Task: give the experimental result for C (Fd-3m, diamond, elastic, 300 K).
Answer: Debye temperature 2242 K